{"formula": "Ca", "source": "measured", "Debye temperature [K]": 219}
{"formula": "Al2O3 (α, low-temperature limit)", "source": "measured", "Debye temperature [K]": 1035}